Measured properties

Measurements on La2Ti2O7 (298 K) yield a band gap of 4.0 eV.
Measurements on Ga0.51In0.49P (F-43m, film, zincblende, disordered regions, MOVPE layer on grooved GaAs, cathodoluminescence) yield a band gap of 1.92 eV.
Measurements on AgBa4Ga5As8 (orthorhombic) yield a band gap of 0.8 eV.
Measurements on In2O3 (approximate) yield a band gap of 3.0 eV.
Measurements on Ga2O3 (ε (κ), indirect) yield a band gap of 4.5 eV.
Measurements on CdTe (F-43m, zincblende, E(Gamma6)-E(Gamma8), 4.2 K) yield a band gap of 1.6 eV.
Measurements on Zn2In2S5 (R3m, IIIa, direct, E perpendicular to c, reflection, 300 K) yield a band gap of 2.62 eV.
By experiment, one obtains for ZnS (cubic, bulk) a band gap of 3.65 eV.
Measurements on SrBi2Ta2O9 (film, as-deposited film, surface layer, XPS O1s energy loss) yield a band gap of 4.2 eV.
Measurements on Ag2O (approximate value) yield a band gap of 1.2 eV.
Measurements on CuInSe2 (I-42d, film, chalcopyrite, ion-beam sputtered) yield a band gap of 1.03 eV.
Measurements on Fe2O3 (R-3c, hematite, nominal bandgap) yield a band gap of 2.2 eV.
By experiment, one obtains for SnSe (Pnma, B29) a band gap of 0.88 eV.
Measurements on CuGaSe2 (film, absorber layer in solar cell, quantum efficiency, 298 K) yield a band gap of 1.64 eV.
Measurements on In2O3 (film, indirect, thermally evaporated film, electrolytic electroreflectance) yield a band gap of 2.69 eV.
By experiment, one obtains for PbS (Fm-3m, rock salt, cryogenic temperature) a band gap of 0.29 eV.
Measurements on BiI3 yield a band gap of 1.7 eV.
Measurements on P (black phosphorus) yield a band gap of 0.33 eV.
By experiment, one obtains for InP (direct, 0 K) a band gap of 1.42 eV.
By experiment, one obtains for Si (Fd-3m, diamond, indirect, 0 K) a band gap of 1.16 eV.
Measurements on Ta2O5 (crystalline counterpart of passive film) yield a band gap of 3.85 eV.
By experiment, one obtains for Si (thermal band gap, 300 K) a band gap of 1.12 eV.
Measurements on CdGeAs2 (298 K) yield a band gap of 0.52 eV.
Measurements on AgGaS2 (I-42d, chalcopyrite) yield a band gap of 2.68 eV.
By experiment, one obtains for CuBr a band gap of 3.08 eV.
By experiment, one obtains for GaAs (bulk undoped-superlattice reference gap, 4.2 K) a band gap of 1.52 eV.
By experiment, one obtains for Ga2O3 (β, REELS) a band gap of 4.6 eV.
By experiment, one obtains for CuIn5Se8 a band gap of 1.15 eV.
Measurements on PbSe (Fm-3m, rock salt, direct, at zone edge along <111>, 77 K) yield a band gap of 0.17 eV.
Measurements on GaN0.027As0.973 (film, approximate, barrier layer in quantum well structure, photomodulated reflectance, 300 K) yield a band gap of 1.1 eV.
Measurements on ZnSe (298 K) yield a band gap of 2.7 eV.
By experiment, one obtains for Ga0.5In0.5P a band gap of 1.81 eV.